Laboratory data

MnCl2(H2O)1 (298 K) was studied experimentally, and its formation enthalpy equals -188.8 kcal/mol. HTcO4 (298 K) was studied experimentally, and its formation enthalpy equals -167 kcal/mol. MgS was studied experimentally, and its formation enthalpy equals -82 kcal/mol. (NH4)2S2O8 (298 K) was studied experimentally, and its formation enthalpy equals -392.5 kcal/mol.